Laboratory data

## FeOOH (lepidocrocite (γ), for Fe, 300 K)
Measured results
quadrupole splitting: 0.55 mm/s

## BaFe2S3 (powder, for Fe, 298 K)
Measured results
quadrupole splitting: 0.56 mm/s

## (NH4)2FeCl5(H2O) (for Fe, 77 K)
Measured results
quadrupole splitting: 0.41 mm/s

## Fe4(OH)8Cl (green rust one, GR1(Cl), Fe(II) site D2; interlayer water omitted from formula, for Fe, 78 K)
Measured results
quadrupole splitting: 2.5 mm/s

## FeNiF5(H2O)2 (for Fe, 293 K)
Measured results
quadrupole splitting: 0.43 mm/s

## FeS2 (pyrite, natural mineral in quartzite, for Fe)
Measured results
quadrupole splitting: 0.57 mm/s

## Li2.99Ti2.83Fe0.13O7 (Pnma, ramsdellite, octahedral Fe(II), 7% subspectrum; electrochemically lithiated, for Fe)
Measured results
quadrupole splitting: 1.2 mm/s

## Fe2(PO4)O (α, Fe(II) site, for Fe, 30 K)
Measured results
quadrupole splitting: 2.7 mm/s

## DyCo2Fe2B (2c site, for Fe, 85 K)
Measured results
quadrupole splitting: 1 mm/s

## Cs2FeCl4 (for Fe, 77 K)
Measured results
quadrupole splitting: 3 mm/s

## LaFeO3 (perovskite, magnetically split spectrum, high-spin Fe3+, for Fe, 300 K)
Measured results
quadrupole splitting: 0.02 mm/s

## Fe9(PO4)O8 (Fe(3) octahedral Fe(II), fit models I and II, for Fe, 292 K)
Measured results
quadrupole splitting: 0.83 mm/s